compound & method & birefringence \\
\hline
Al6Si2O13 (mullite) & experiment & 0.016 \\
KAlSi3O8 (microcline, natural gem) & experiment & 0.008 \\
KSrCO3F (P-62m, at 1062.6 nm) & experiment & 0.1 \\
ZrSiO4 (I41/amd, at 589 nm, zircon) & experiment & 0.059 \\
Al2SiO5 (at 589 nm, kyanite, maximum birefringence) & experiment & 0.016 \\
Li2BeF4 (rhombohedral) & experiment & 0.006 \\
AlO(OH) (at 589 nm, diaspore) & experiment & 0.048 \\
Fe2SiO4 (at 589 nm, fayalite) & experiment & 0.051 \\
ZnGeP2 (positive uniaxial) & experiment & 0.039 \\
CaMg(CO3)2 (R-3, dolomite) & experiment & 0.18 \\
KAlSi3O8 (at 589 nm, orthoclase, natural mineral, gamma minus alpha) & experiment & 0.005 \\
Al2Si4O10(OH)2 (at 589 nm, pyrophyllite) & experiment & 0.05 \\
(NH4)2Mg(SO4)2(H2O)6 (at 589 nm, boussingaultite) & experiment & 0.007 \\
GaSe (approximate) & experiment & 0.35 \\
ZnSO4(H2O)7 (at 589 nm, orthorhombic, mean value, natural mineral) & experiment & 0.027 \\
Be3Al2Si6O18 (P6/mcc, beryl, synthetic hydrothermal aquamarine, Fe-doped, contains water) & experiment & 0.008 \\